Laboratory data

composition, source, elastic constant C33 [GPa]
"Ni2SiO4 (olivine, 298 K)", experimental, 253
"C (P63/mmc, graphite, highly ordered pyrolytic graphite, in air, 298 K)", experimental, 36